Ni0.815Co0.185 (polycrystal) by measurement -> saturation magnetostriction -23 10⁻⁶
Co40Fe22Nb8B30 (amorphous) by measurement -> saturation magnetostriction 2.4 10⁻⁶
Ni (furnace cooled, along [111], 298 K) by measurement -> saturation magnetostriction -24.3 10⁻⁶
Fe72.5Ga27.5 (P63/mmc, polycrystal, DO19, directionally solidified, minor A2 present) by measurement -> saturation magnetostriction -7 10⁻⁶